Experimental results

compound	electron mobility (measured) [cm²/(V s)]
C (Fd-3m, diamond, high-purity natural type IIa, drift, 298 K)	2400
Si (2.9e+16 carriers per cm³, majority carriers, n-type Czochralski, dopant-compensated)	746
C (Fd-3m, film, diamond, lightly P-doped, of order 1e16 P per cm3, n-type, 298 K)	660
GaAs (film, n-type, epitaxial, grown by MBE, 77 K)	105000
SnS2 (film, 6.8e+17 carriers per cm³, hexagonal)	48
GaAs (film, 1.2e+15 carriers per cm³, n-type, N-doped epitaxial layer, NH3 added in growth)	3000
LiNbO3 (reduced, oxygen-deficient, small-polaron hopping, Hall, 500 K)	0.014
ZnO (film, 1.1e+18 carriers per cm³, n-type, annealed at 900 C, c-axis-oriented film, in the basal plane, Hall, 300 K)	68